Measured properties

composition	density (measured) [g/cm³]
Eu3Ti0.85SiS7 (hexagonal, calculated from lattice parameters)	4.598
NaCa2Al4(CO3)4(OH)8Cl (P4/nmm, tunisite, calculated from X-ray cell)	2.48
HgI2 (α, tetragonal)	6.4
H2O (ice, 269 K)	0.92
TiB2	4.53
Mn24.6Pd57.4P18 (amorphous)	9
Ca2SiO4 (approximate, 293 K)	2.97
CsI (Na-activated phosphor)	4.5
Se (gray, given as specific gravity)	4.79
TlHoTe2 (R-3m, α-NaFeO2 type)	7.48
NiTe1.5 (powder)	7.87
K2CoF4	3.22
ScB2 (P6/mmm, AlB2 type)	3.642
Cu8SiSe6 (theoretical density from X-ray cell)	6.27
RbAlAs2O7 (triclinic, calculated from lattice parameters)	4.09
V2GeC (P63/mmc, theoretical density from lattice parameters)	6.49
LiHf2(PO4)3 (X-ray density)	4.36
(NH4)2S2O3 (293 K)	1.679
AlNbTa0.5TiZr0.5 (B2)	6.9
Ce2Si2O7	4.93
CaB2Si2O8 (Pnma, danburite, specific gravity of natural gem)	3
Mo2N (cubic, 298 K)	9.46
NbI5 (P21/c, monoclinic, calculated from X-ray cell)	5.29
Mg3Al2Si3O12 (Ia-3d, garnet, magnesium end-member, 298 K)	3.56